Reported measurements

According to lab measurements, As (enthalpy of atomisation at 298 K, 298 K) has a cohesive energy of 72.3 kcal/mol.
In the laboratory, LiF (0 K) shows a cohesive energy of 202.11 kcal/mol.
According to lab measurements, Rb (heat of atomization at 25 C, 298 K) has a cohesive energy of 19.5 kcal/mol.
In the laboratory, Pd (heat of atomization) shows a cohesive energy of 93 kcal/mol.